{"formula": "YBa2Cu3O7 (ceramic, onset, offset at 80 K, explosively compacted)", "source": "experimental", "superconducting temperature [K]": 93}